## Cu0.996Sn0.004 (polycrystal, for Cu, 1005 to 1145 K)
Measured results
activation energy of diffusion: 200 kJ/mol

## Co (polycrystal, for Mn, 1424 to 1519 K)
Measured results
activation energy of diffusion: 218 kJ/mol

## Fe (fcc, assessed from compiled data, bulk lattice diffusion, for Fe, 298 to 1811 K)
Measured results
activation energy of diffusion: 286 kJ/mol

## SrO (for Sr, 1723 to 1873 K)
Measured results
activation energy of diffusion: 445 kJ/mol

## Sn (I41/amd, β, lattice self-diffusion, approximate, both parallel and perpendicular to c, for Sn)
Measured results
activation energy of diffusion: 106 kJ/mol

## Fe (γ, for Cu, 1378 to 1641 K)
Measured results
activation energy of diffusion: 280 kJ/mol

## Li (monovacancy term of two-exponential fit, for Li)
Measured results
activation energy of diffusion: 50 kJ/mol

## Fe (bcc, for Fe)
Measured results
activation energy of diffusion: 237 kJ/mol

## Al2O3 (for O, 1773 to 2053 K)
Measured results
activation energy of diffusion: 637 kJ/mol

## Zr (α, high-temperature branch, solid solution, for O, 923 to 1773 K)
Measured results
activation energy of diffusion: 229 kJ/mol

## Au (polycrystal, for Ni)
Measured results
activation energy of diffusion: 193 kJ/mol

## Dy2O3 (for O, 1360 to 1508 K)
Measured results
activation energy of diffusion: 110 kJ/mol

## SiO2 (amorphous, network oxygen, not molecular O2, for O, 1473 to 1673 K)
Measured results
activation energy of diffusion: 453 kJ/mol

## Nb0.95Cr0.05 (interdiffusion, for Cr-Nb, 1373 to 1897 K)
Measured results
activation energy of diffusion: 360 kJ/mol

## Y2O3 (for Y, 1673 to 1943 K)
Measured results
activation energy of diffusion: 290 kJ/mol

## Al0.48Li0.50Ag0.02 (for Li, 300 to 368 K)
Measured results
activation energy of diffusion: 8.9 kJ/mol